Measured properties

DyVO4 by measurement -> Néel temperature 3.05 K